Values from experiment

| composition | heat of fusion [kcal/mol], measured |
|---|---|
| KCl | 6.1 |
| SO2 (triple point) | 1.8 |
| NaBO2 | 8.7 |
| SeF6 | 1.7 |
| Rb (bcc) | 0.56 |
| Yb | 1.8 |
| Li2SiO3 | 7.2 |
| BaI2 | 6.3 |
| Pr | 1.6 |
| PbCl2 | 5.5 |
| H2S2 | 1.8 |
| Cs | 0.5 |